Laboratory data

- Zr0.86Al0.14 (interdiffusion, for Al, 1373 to 1573 K): activation energy of diffusion (measured) 192.2 kJ/mol
- Ge (for Ge, 1063 to 1198 K): activation energy of diffusion (measured) 307 kJ/mol
- Au (for Co, 975 to 1221 K): activation energy of diffusion (measured) 174.2 kJ/mol
- Au0.21Cu0.79 (interdiffusion, for Cu, 659 to 827 K): activation energy of diffusion (measured) 190.7 kJ/mol